{"formula": "Fe0.957Co0.043 (minor C, Si, Mn, 0.27% Ni impurities, 298 K)", "source": "measured", "Young's modulus [GPa]": 226}
{"formula": "Ta2O5 (amorphous, film, dual ion beam sputtered, as deposited)", "source": "measured", "Young's modulus [GPa]": 132}
{"formula": "Al (approximate rounded engineering value)", "source": "measured", "Young's modulus [GPa]": 70}
{"formula": "K2Si2O5 (amorphous)", "source": "measured", "Young's modulus [GPa]": 49}
{"formula": "ZrC (ceramic, 5% porosity, 600 K)", "source": "measured", "Young's modulus [GPa]": 350}
{"formula": "W", "source": "measured", "Young's modulus [GPa]": 382}
{"formula": "InAs (along [100])", "source": "measured", "Young's modulus [GPa]": 52}
{"formula": "Si3N4", "source": "measured", "Young's modulus [GPa]": 285}
{"formula": "Si (film, polycrystalline LPCVD film, as deposited at 620 C)", "source": "measured", "Young's modulus [GPa]": 151}
{"formula": "Al (approximate representative value)", "source": "measured", "Young's modulus [GPa]": 70}
{"formula": "TiC (face-centred cubic)", "source": "measured", "Young's modulus [GPa]": 440}
{"formula": "CoPt (tempered after quenching, partly ordered)", "source": "measured", "Young's modulus [GPa]": 196}